Experimental results

composition	unit cell (lab-measured)
Ca	a = 5.58 Å